Measured properties

## Ti (hcp, 298 K)
Measured results
heat capacity: 24.9 J/(mol K)

## Ce (γ, fcc, 298 K)
Measured results
heat capacity: 26.9 J/(mol K)

## Sr (Fm-3m, fcc)
Measured results
heat capacity: 25.1 J/(mol K)

## MgO (fused, 99.9% pure, 298 K)
Measured results
heat capacity: 37.2 J/(mol K)

## Ti (hcp)
Measured results
heat capacity: 26.05 J/(mol K)

## Y3Al5O12 (ceramic, 298 K)
Measured results
heat capacity: 358 J/(mol K)

## Ho (293 K)
Measured results
heat capacity: 26.9 J/(mol K)

## Os (at 273 or 293 K)
Measured results
heat capacity: 24.7 J/(mol K)

## SiO2 (C2/c, coesite, 298 K)
Measured results
heat capacity: 45.63 J/(mol K)

## Sb2S3 (crystalline, prepared from fused elements, mean over range, 277 to 319 K)
Measured results
heat capacity: 121 J/(mol K)

## Sc (273 K)
Measured results
heat capacity: 25 J/(mol K)

## Ba (298 K)
Measured results
heat capacity: 28 J/(mol K)

## V (mean over range, 273 to 373 K)
Measured results
heat capacity: 25.36 J/(mol K)

## Sn
Measured results
heat capacity: 27.84 J/(mol K)

## Si (amorphous, 300 K)
Measured results
heat capacity: 22 J/(mol K)

## CuCl (298 K)
Measured results
heat capacity: 48.5 J/(mol K)